The forbidden gap is 0.6 eV for rhodium diselenide, 0 eV for RhY3, 0 eV for CeRh2Si2, 1.15 eV for rhodium diarsenide (RhAs2), 0 eV for Rh3La7 and 0 eV for NbPRh.